The bandgap of OsV3 is 0 eV, as it is metallic.

VOCl is known to have a bandgap of about 2.0 eV.